composition	thermal conductivity (measured) [W/(m K)]
CaSO4 (anhydrite, k33 tensor component, 298 K)	5.9
Al2O3 (abrasive grain)	29
Al2O3 (ceramic, alumina package material, 300 K)	28
SiO2 (amorphous, Type I, electrically fused quartz, 273 to 573 K)	1.4
MgO (ceramic, 373 K)	35
Ti0.95Ta0.05S2 (polycrystal, lattice part, textured polycrystal, in the basal plane, 700 K)	1.1
SiO2 (amorphous, vitreous silica, 298 K)	1.4
SiC (ceramic, sintered, mean over range, 300 to 1260 K)	60
MoSi2 (293 K)	48
Au (291 K)	293
W (300 K)	163
Nb2AlC (lattice part, Wiedemann-Franz electronic part subtracted, 298 K)	10
Pb20Ge17Se63 (amorphous, bulk glass, 298 K)	0.4
Cu (293 K)	398
SiC (ceramic, pressed and sintered, 1000 K)	16
Sn24P19.3Br8 (polycrystal, 1.6e+22 carriers per cm³, hot-pressed pellet, total, 298 K)	1.6